Measured properties

compound, source, cohesive energy [kcal/mol]
Ni (298 K), measured, 101
Zn (298 K), measured, 31
Mo (sublimation energy), measured, 155
"Ti (heat of sublimation at 25 C, 298 K)", measured, 113
Er, measured, 76
"Rb (sublimation heat at 0 K, 0 K)", measured, 20
"Pt (Fm-3m, fcc, atomization enthalpy at 298 K, 298 K)", measured, 135
"P (white, atomisation enthalpy at 300 K, 300 K)", measured, 75